Measured properties

| composition | Pockels coefficient [pm/V], measured |
|---|---|
| K0.475Na0.475Li0.05Nb0.95Bi0.05O3 (ceramic, perovskite, effective linear coefficient r_c, poled ceramic) | 145 |
| CsH2AsO4 (at 550 nm, r63, unclamped) | 18.2 |
| LiTaO3 (at 632.8 nm, r13, unclamped, stoichiometric) | 10.3 |
| Pb5Ge3O11 (r22, unclamped) | 2 |
| KH2PO4 (at 632.8 nm, r41, unclamped, 298 K) | -8 |
| Ba0.75Sr0.25Nb2O6 (at 488 nm) | 45 |
| ZnS (at 633 nm, zincblende, r41, clamped) | 1.6 |
| LiNbO3 (at 632.8 nm, 3m, r13, unclamped, congruent Li/Nb=0.972) | 10.1 |
| Pb(Mg0.3333Nb0.6667)0.62Ti0.38O3 (effective coefficient r_c, not a single tensor component) | 42.8 |
| KH2PO4 (at 1000 nm, r41) | 8.6 |
| GaP (at 560 nm, cubic, -43m, r41, unclamped) | 1.07 |
| GaP | 1 |